Laboratory data

When Au (solid at melting point, 1337.33 K) is measured, the density is 18.23 g/cm³.

Researchers measured Mg3B7O13Cl (boracite (orthorhombic)) and found that its density is 2.9 g/cm³.

Researchers measured FeO(OH) (lepidocrocite (γ), printed as specific gravity) and found that its density is 4.09 g/cm³.

Researchers measured NdBe13 and found that its density is 3.126 g/cm³.

When Li2SiO3 (orthorhombic, 298 K) is measured, the density is 2.52 g/cm³.

When CoSO4(H2O)6 (C2/c, X-ray density) is measured, the density is 2.006 g/cm³.

When BaMg(CO3)2 (norsethite) is measured, the density is 3.84 g/cm³.

When Al2SiO5 (andalusite, specific gravity of mineral) is measured, the density is 3.2 g/cm³.

When Na6CaAl6Si6O24SO4 (hauyne) is measured, the density is 2.5 g/cm³.

Researchers measured Cu41Sn11 (F-43m, δ, Cu41Sn11 type) and found that its density is 8.83 g/cm³.

Researchers measured Cu2O (Pn-3m, cuprite, specific gravity) and found that its density is 6.1 g/cm³.

When Hf5Si3 is measured, the density is 10.837 g/cm³.

Researchers measured Cu3(OH)2(CO3)2 (P21/c, azurite) and found that its density is 3.778 g/cm³.

When C (graphite, theoretical (crystallographic) density) is measured, the density is 2.2 g/cm³.

When Cu2S (chalcocite, 293 K) is measured, the density is 5.6 g/cm³.

Researchers measured Mn3Al2(SiO4)3 (spessartite garnet) and found that its density is 4.18 g/cm³.